According to lab measurements, Na2Ti3O7 has a melting point of 1130 °C.
In the laboratory, Mg4Al10Si2O23 (sapphirine, incongruent) shows a melting point of 1480 °C.
In the laboratory, Na2S shows a melting point of 1170 °C.
In the laboratory, Tl2S3 (in N2) shows a melting point of 260 °C.
In the laboratory, MgCl2 (chloromagnesite) shows a melting point of 714 °C.
According to lab measurements, Cr2O3 (R-3c, eskolaite) has a melting point of 2440 °C.
In the laboratory, CsH2PO4 shows a melting point of 345 °C.
According to lab measurements, Cu (commercial purity, approximate) has a melting point of 1080 °C.
In the laboratory, AmF3 (hexagonal) shows a melting point of 1400 °C.
In the laboratory, LaSn2 shows a melting point of 1150 °C.
According to lab measurements, SbF5 has a melting point of 7 °C.
According to lab measurements, KIO3 (melts with decomposition) has a melting point of 560 °C.
According to lab measurements, Mg24Ho5 (I-43m, αMn type, incongruent (peritectic)) has a melting point of 600 °C.
According to lab measurements, TaC has a melting point of 3830 °C.
In the laboratory, PdCl2 (anhydrous) shows a melting point of 678 °C.
In the laboratory, ZnAs2 (under pressure) shows a melting point of 768 °C.
According to lab measurements, Li2CdGeSe4 (orthorhombic, incongruent) has a melting point of 686 °C.
According to lab measurements, AgInSnS4 (cubic) has a melting point of 720 °C.
According to lab measurements, Cu3SbS4 (famatinite) has a melting point of 627 °C.
According to lab measurements, SnF2 has a melting point of 215 °C.
According to lab measurements, NH4SCN has a melting point of 150 °C.
In the laboratory, NaBrO3 shows a melting point of 384 °C.
In the laboratory, CuSe (klockmannite, incongruent, to Cu2-xSe and selenium melt) shows a melting point of 384 °C.
According to lab measurements, Cs2MnF4 (congruent) has a melting point of 725 °C.